Reported measurements

| compound | Debye temperature [K], experimental |
|---|---|
| Tb (α', elastic, 0 K) | 177 |
| MoSi2 (from fit to resistivity curve, along [001], resistivity) | 600 |
| C (Fd-3m, diamond, from elastic constants, elastic) | 2240 |
| SiO2 (quartz, from room-temperature elastic constants, elastic, 298 K) | 570 |
| Au (limit at 0 K, elastic) | 161.6 |
| Mn (α, calorimetric, 0 K) | 418 |
| Ni (from specific heat near T = half the Debye temperature, calorimetric) | 440 |
| Mg (for T near half the Debye temperature, calorimetric) | 330 |
| Fe (computed from measured sound speeds, elastic) | 465 |
| Ti (α (hcp)) | 420 |
| CdTe (cubic) | 160 |
| In (room temperature fit, calorimetric, 298 K) | 129 |